| Crystal | $E_g$ (eV) |
|---|---|
| copper diselenide | 0 |
| barium copper sulfide fluoride | 3.2 |